Laboratory data

Experiments find that NH4Al(SeO4)2(H2O)12 (alum, from single-crystal elastic constants, 298 K) has a bulk modulus of 14.9 GPa. Experiment gives BeO (P63mc, wurtzite) a bulk modulus of 224 GPa.